According to lab measurements, LiOH (at 589 nm, tetragonal, in the basal plane) has a refractive index of 1.5.